Measured properties

| formula | unit cell, measured |
|---|---|
| ZrI4 (α, orthorhombic) | a = 7.08 Å, b = 8.38 Å, c = 13.64 Å |
| BiF5 (I4/m, tetragonal) | a = 6.57 Å, c = 4.23 Å |
| NH4I3 | a = 9.66 Å, b = 10.82 Å, c = 6.64 Å |
| Sn (Fd-3m, diamond, 298 K) | a = 6.5 Å |